Measured properties

## Cu (Fm-3m, fcc, precise measurement)
Experimental results
unit cell: a = 3.62 Å

## SmFe7Co3Si2 (I4/mmm, ThMn12 type)
Experimental results
unit cell: a = 8.43 Å, c = 4.73 Å

## Ag2BaSnSe4 (orthorhombic)
Experimental results
unit cell: c = 8.3 Å

## KNbO3 (Pm-3m, cubic perovskite)
Experimental results
unit cell: a = 4.02 Å

## RhSb3 (Im-3, skutterudite)
Experimental results
unit cell: a = 9.22 Å

## Ca4Ti3O10 (Ruddlesden-Popper n=3, Pcab setting, long axis b)
Experimental results
unit cell: a = 5.41 Å, b = 27.14 Å, c = 5.43 Å

## Na6Si2Te6 (K6Sn2Te6 type)
Experimental results
unit cell: a = 8.79 Å, b = 12.78 Å, c = 8.86 Å

## Ca2Mn7Si10O28(OH)2(H2O)5 (triclinic)
Experimental results
unit cell: a = 8.85 Å, b = 9.28 Å, c = 11.98 Å

## LiCoO2 (hexagonal layered)
Experimental results
unit cell: a = 2.81 Å, c = 14.06 Å

## Mg3Al5N7 (hexagonal)
Experimental results
unit cell: a = 3.23 Å, c = 36.22 Å

## Fe1.2Cr1.8O4 (Fd-3m, spinel, 293 K)
Experimental results
unit cell: a = 8.38 Å

## Np2S3 (D5_8)
Experimental results
unit cell: a = 10.32 Å, b = 3.86 Å, c = 10.62 Å

## As (R-3m, α-As (hR2-As type), 298 K)
Experimental results
unit cell: a = 3.76 Å, c = 10.54 Å

## LuNi2 (Fd-3m, C15 Cu2Mg type)
Experimental results
unit cell: a = 7.08 Å

## Tm (hcp)
Experimental results
unit cell: a = 3.54 Å, c = 5.55 Å

## Na5Al3F14 (P4/mnc, powder, chiolite, 298 K)
Experimental results
unit cell: a = 7 Å, c = 10.39 Å

## EuRe2 (P63/mmc, MgZn2 type (C14))
Experimental results
unit cell: a = 5.32 Å, c = 8.74 Å

## Sm2(SO4)3 (monoclinic, B2/b setting, unique axis c)
Experimental results
unit cell: a = 21.61 Å, b = 6.9 Å, c = 6.68 Å

## Ba4C60 (body-centered orthorhombic, 5 K)
Experimental results
unit cell: a = 11.6 Å, b = 11.18 Å, c = 10.88 Å

## ZrSnTe
Experimental results
unit cell: a = 4.06 Å, c = 8.7 Å

## Cu2ZnSiS4 (orthorhombic)
Experimental results
unit cell: a = 7.44 Å

## K2In2Sb3 (monoclinic)
Experimental results
unit cell: c = 16.8 Å

## NdCo2B2 (I4/mmm, 298 K)
Experimental results
unit cell: c = 9.85 Å

## AgNO2 (orthorhombic)
Experimental results
unit cell: a = 3.5 Å, b = 6.14 Å, c = 5.16 Å

## Na0.33Fe2Al0.33Si3.67O10(OH)2(H2O)4 (nontronite, approximate value)
Experimental results
unit cell: a = 5.24 Å, b = 9.08 Å

## TiO2 (tetragonal)
Experimental results
unit cell: a = 4.59 Å

## ErOCl (P4/nmm, α, PbFCl type)
Experimental results
unit cell: a = 3.88 Å, c = 6.58 Å

## La8(SiO4)6 (apatite)
Experimental results
unit cell: a = 9.69 Å, c = 7.17 Å

## Ni2SnZr (Fm-3m, powder, MnCu2Al type (Heusler))
Experimental results
unit cell: a = 6.27 Å

## Mo6Fe7 (R-3m, D8_5)
Experimental results
unit cell: a = 4.75 Å, c = 25.72 Å

## CdCe6Si2S14 (hexagonal)
Experimental results
unit cell: a = 10.22 Å

## Zn(OH)2 (β1/β2, orthorhombic)
Experimental results
unit cell: a = 13.17 Å, b = 6.42 Å, c = 24.1 Å